composition, source, activation energy of diffusion [eV]
"Si (doubly-negative-vacancy component, scales with (n/ni)^2, for P)", measured, 4.4
"Ge (acceptor dopant, for Ga)", measured, 3.1
"Ti (β, for N, 1173 to 1843 K)", measured, 1.5
"Fe (γ, for Fe)", measured, 2.9
"Ni (above Curie temperature, for H)", measured, 0.42
"Si (intrinsic silicon, component via neutral vacancies, for P)", measured, 3.7
"Al2O3 (lattice diffusion, for O)", measured, 6.6
"Fe (fcc, for H)", measured, 0.45
"Si (intrinsic, Ge powder source, for Ge)", measured, 5.3
"Co (dilute solution, for Fe, 1138 to 1678 K)", measured, 2.6
"Cu (mono-vacancy contribution, approximate, for Cu)", measured, 2.1
"TiC0.97 (for C, 1773 to 2973 K)", measured, 4.1
Bi2Se3 (for Sn), measured, 0.41
"AgBr (dilute solution, for Cd, 465 to 573 K)", measured, 0.95
"Fe (fcc, interstitial diffusion, for N)", measured, 1.5
"SiO2 (α-quartz, muonium hopping between trap sites, low-temperature region, hop rate taken equal to relaxation rate, for Mu)", measured, 0.062